Measured properties

Si (acceptor, VO 0/- charge states, irradiated silicon, for oxygen-vacancy centre (VO, A centre)) by measurement -> defect level below the conduction band 0.17 eV
Si (for ZnCr pair) by measurement -> defect level below the conduction band 0.1 eV
Ge (third acceptor level 2-/3-, substitutional, for Ag) by measurement -> defect level below the conduction band 0.09 eV
CaF2 (divalent rare-earth ion, photoionization threshold, for Tm, 77 K) by measurement -> defect level below the conduction band 3.3 eV
Si (acceptor -/0, substitutional, for Au) by measurement -> defect level below the conduction band 0.55 eV
SiC (F-43m, 3C, donor level, K3 centre, for C vacancy) by measurement -> defect level below the conduction band 0.73 eV
ZnO (P63mc, wurtzite, donor, for excess Zn) by measurement -> defect level below the conduction band 0.05 eV
Si (for phosphorus-vacancy pair) by measurement -> defect level below the conduction band 0.44 eV
Si (1 MeV electron irradiated, for divacancy) by measurement -> defect level below the conduction band 0.41 eV
Ge (donor ionization energy, for Sb) by measurement -> defect level below the conduction band 0.0096 eV
Ge (double donor, negative-U 0/++ occupancy level E(2,0), per electron, for oxygen-related thermal donor TD-1) by measurement -> defect level below the conduction band 0.26 eV
Si (donor, formed by heat treatment at 400-500 C, for SiO4 oxygen complex) by measurement -> defect level below the conduction band 0.16 eV
Si (ion-implanted at Si-SiO2 interface, for Hg) by measurement -> defect level below the conduction band 0.35 eV
GaAs (acceptor, approximate, for Cr) by measurement -> defect level below the conduction band 0.84 eV
Ge (acceptor, substitutional, for Ag) by measurement -> defect level below the conduction band 0.25 eV
Si (doubly negative charge state, n-type epitaxial, for divacancy) by measurement -> defect level below the conduction band 0.22 eV
GaN (carbon-related deep level, for C) by measurement -> defect level below the conduction band 1.35 eV
Si (substitutional, double acceptor (-/2-), activation enthalpy, for Ni) by measurement -> defect level below the conduction band 0.07 eV
Si (electron trap, electron-irradiated n-type, for vacancy-oxygen complex (A center)) by measurement -> defect level below the conduction band 0.18 eV
Si (donor, +/0, for sulfur pair S2) by measurement -> defect level below the conduction band 0.1875 eV
Si (for divacancy) by measurement -> defect level below the conduction band 0.23 eV
ZnSe (donor, for F) by measurement -> defect level below the conduction band 0.029 eV
Si (acceptor, -/0 transition, B configuration, for interstitial carbon-substitutional carbon pair (CiSiCs)) by measurement -> defect level below the conduction band 0.11 eV
Si (single acceptor, substitutional Co, for Co) by measurement -> defect level below the conduction band 0.4 eV